Reported measurements

## Fe (Armco iron, 0.023% C, 673 K)
Experimental results
thermal conductivity: 48.5 W/(m K)

## Sn
Experimental results
thermal conductivity: 62.4 W/(m K)

## U (polycrystal, alpha, 811 K)
Experimental results
thermal conductivity: 35.3 W/(m K)

## Y4Al2O9 (ceramic, dense, includes photon contribution, 1253 K)
Experimental results
thermal conductivity: 2.83 W/(m K)